Measured properties

Task: give the experimental result for Al2O3 (ceramic, corundum, 99.5% alumina substrate).
Answer: density 3.98 g/cm³

Q: What density has been measured for UN (theoretical full density)?
A: 14.32 g/cm³.

Task: give the experimental result for P (white).
Answer: density 1.83 g/cm³

Task: give the experimental result for VN (cubic).
Answer: density 6.13 g/cm³

Task: give the experimental result for Sb2O3 (specific gravity).
Answer: density 5.566 g/cm³

Q: What density has been measured for Ge28Sb12Se60 (amorphous)?
A: 4.67 g/cm³.

Task: give the experimental result for Am2O3 (Ia-3, cubic Mn2O3 type).
Answer: density 10.57 g/cm³

Q: What density has been measured for TiN?
A: 5.44 g/cm³.

Q: What density has been measured for Ca2FeAl2(SiO4)(Si2O7)O(OH) (P21/m, epidote)?
A: 3.42 g/cm³.

Q: What density has been measured for FeSO4(H2O)7 (melanterite)?
A: 1.8972 g/cm³.

Task: give the experimental result for Sn (β (white, tetragonal), 293 K).
Answer: density 7.3 g/cm³

Task: give the experimental result for Pb2Se2O7 (orthorhombic, calculated from X-ray cell).
Answer: density 6.454 g/cm³

Q: What density has been measured for MnTa2O6 (tantalite)?
A: 8.1 g/cm³.

Q: What density has been measured for Mg (hcp, 293 K)?
A: 1.74 g/cm³.

Task: give the experimental result for Cu (Fm-3m).
Answer: density 8.934 g/cm³

Q: What density has been measured for Cr2O3 (rhombohedral)?
A: 5.21 g/cm³.